Lithium bismuthide has a 0.7 eV bandgap.

BiNi is a metal, with no bandgap.

For Bi2Pb, the bandgap is zero.

How wide is the bandgap in bismuth(III) telluride (Bi2Te3)? It's approximately 0.15 eV.